Values from experiment

compound	bond length (lab-measured) [Å]
FeO(OH) (Cmcm, γ, lepidocrocite, shortest of three distinct Fe-O distances, for Fe-O)	1.965
KBH4 (Fm-3m, cubic, for K-B)	3.364
SnWO4 (shortest of distorted octahedron, for Sn-O)	2.18
Cs2Ti4Nb6Cl18O6 (mean, inner Cl ligand, for Nb-Cl)	2.495
Be3P2 (cubic, anti-Mn2O3 type, for Be-P)	2.2
Co2P2O7 (P21/c, α, to bridging oxygen of diphosphate, for P-O, 298 K)	1.57
Cu3(H2O)16Zr2F14 (average Zr-F, eight-coordinate Zr, for Zr-F)	2.105
PFeCl8 (Pbcm, [PCl4][FeCl4], orthorhombic, for Fe-Cl)	2.182
Li2MnF5 (equatorial F, shortest bond, for Mn-F)	1.841
TiC (Fm-3m, rocksalt, for Ti-C)	2.164
Gd36Fe64 (amorphous, sputtered, for Gd-Gd)	3.47
ZrSb (for Sb-Sb)	3.24
YTaO4 (M' (monoclinic), average over eightfold coordination, for Y-O)	2.355
ZnMn3O7(H2O)3 (one of two listed Mn-O distances, for Mn-O)	1.94
Fe3P (amorphous, nearest P-P separation, not a bond, for P-P)	3.4
CuSO4(H2O)5 (water 2, H2, for O-H)	0.96